Experimental results

By experiment, one obtains for HCN a melting point of 260 K.
By experiment, one obtains for Al (99.996% pure) a melting point of 932 K.
Measurements on Ta4ZrC5 (reaction product of 4:1 TaC-ZrC mixture) yield a melting point of 4215 K.
Measurements on WF6 (bcc) yield a melting point of 275.2 K.